Experimental results

Cu (at 10600 nm) was studied experimentally, and its extinction coefficient equals 64.3.
As measured, Al (film, at 250 nm) is found to have an extinction coefficient of 2.6.
As measured, Pd (at 550 nm) is found to have an extinction coefficient of 4.
As measured, Ge (at 405 nm, bulk sample) is found to have an extinction coefficient of 2.2.
Au (film, at 580 nm, very thin film, about 12.6 nm thick) was studied experimentally, and its extinction coefficient equals 2.59.
LiNbO3 (at 193 nm, 298 K) was studied experimentally, and its extinction coefficient equals 1.3.
As measured, NbSi2 (P6222, at 619.9 nm, C40, in the basal plane) is found to have an extinction coefficient of 2.986.
As40Se60 (amorphous, film, at 632.8 nm, before light exposure) was studied experimentally, and its extinction coefficient equals 0.036.
As measured, Ge (at 580 nm, bulk sample) is found to have an extinction coefficient of 1.8.
As measured, TiO2 (film, at 640 nm, 280 nm thick, substrate at 250 C) is found to have an extinction coefficient of 0.004.
Al (film, at 40 nm, 298 K) was studied experimentally, and its extinction coefficient equals 0.0116.
As measured, Ag (at 230 nm) is found to have an extinction coefficient of 1.35.